formula, source, Pockels coefficient [pm/V]
"LiNbO3 (r33, approximate)", lab-measured, 31
GaP (r41), lab-measured, 1.1
"LiNbO3 (at 633 nm, trigonal (3m), r22, unclamped)", lab-measured, 6.7
"Sr0.75Ba0.25Nb2O6 (at 633 nm, tetragonal (4mm), r33, unclamped)", lab-measured, 1340
"ZnS (at 630 nm, hexagonal, 6mm, r33, clamped)", lab-measured, 1.9
"LiNbO3 (point group 3m, r42, 298 K)", lab-measured, 28
"NH4H2PO4 (at 630 nm, r63, low frequency)", lab-measured, 7.8
"LiNbO3 (trigonal (3m), r33, high frequency (clamped))", lab-measured, 31
"LiNbO3 (R3c, effective rc = (ne/no)^3 r33 - r13, unclamped, light along x1)", lab-measured, 18
"KH2PO4 (at 546 nm, KDP, r41, unclamped)", lab-measured, 8.8
"BaTiO3 (tetragonal, r51 = r42, clamped)", lab-measured, 820
"LiNbO3 (at 633 nm, r22, high frequency, clamped)", lab-measured, 3.4
"GaAs (at 1000 nm, r41 = r52 = r63)", lab-measured, 1.5
"Bi12TiO20 (at 632.8 nm, r41)", lab-measured, 3.8
LiNbO3 (r33), lab-measured, 29
"GaAs (r41, unclamped, 298 K)", lab-measured, 1.6
"BaTiO3 (tetragonal 4mm, r13, 303 K)", lab-measured, 8
"ZnTe (F-43m, at 616 nm, zincblende, r41, unclamped)", lab-measured, 4.3
"KNbO3 (at 633 nm, r13, unclamped)", lab-measured, 28
"GdCa4O(BO3)3 (at 632.8 nm, r23, unclamped, 298 K)", lab-measured, 0.4
"LiNbO3 (r33, 298 K)", lab-measured, 31
"LiTaO3 (r33, clamped, 298 K)", lab-measured, 30
"LiNbO3 (at 630 nm, r22, unclamped, 298 K)", lab-measured, 6.7
"NH4H2PO4 (r63, clamped, 298 K)", lab-measured, 4.5